Laboratory data

Measurements on CaF2 (298 K) yield a heat capacity of 15.86 cal/(mol K). Measurements on SrCl2(H2O)2 (mean over temperature range, 276 to 366 K) yield a heat capacity of 38.3 cal/(mol K). Measurements on MgCl2(H2O)2 (298 K) yield a heat capacity of 38 cal/(mol K). By experiment, one obtains for Na2SO4 (III, 298 K) a heat capacity of 31.79 cal/(mol K). Measurements on Ca3SiO5 (hatrurite, 298 K) yield a heat capacity of 41.01 cal/(mol K). By experiment, one obtains for PtS2 (298 K) a heat capacity of 15.75 cal/(mol K). By experiment, one obtains for Ti (298 K) a heat capacity of 6.01 cal/(mol K). Measurements on VC0.88 (298.15 K) yield a heat capacity of 7.72 cal/(mol K). By experiment, one obtains for GaSe (298 K) a heat capacity of 11.594 cal/(mol K).